Measured properties

Co9S8 (cF68, Co(2) to Co(2), for Co-Co) by measurement -> bond length 2.52 Å
KReO4 (I41/a, for Re-O) by measurement -> bond length 1.723 Å
NaAlSi3O8 (low albite, mean over T2m tetrahedron, Ramona, for Si-O) by measurement -> bond length 1.612 Å
C (graphite, for C-C, in the basal plane) by measurement -> bond length 1.421 Å
Pu5Pt3 (P63/mcm, Mn5Si3 type, shortest, for Pu-Pu) by measurement -> bond length 3.042 Å
NiSe2 (Pa-3, powder, pyrite, for Ni-Se) by measurement -> bond length 2.49 Å
Cd(OH)Cl (CdOHCl type, distance to OH group, for Cd-O) by measurement -> bond length 2.34 Å
Zr(SO4)2(H2O) (P-1, γ, S(1)-O(8), for S-O) by measurement -> bond length 1.52 Å
(NH4)4UF8 (C2/c, one of four inequivalent U-F distances, for U-F) by measurement -> bond length 2.33 Å
Al (fcc, for Al-Al) by measurement -> bond length 2.861 Å
Fe90Zr10 (amorphous, annealed at 623 K, longer of two fitted subshells, for Zr-Fe, 298 K) by measurement -> bond length 2.73 Å
CuAgSe (eucairite, for Ag-Se) by measurement -> bond length 2.67 Å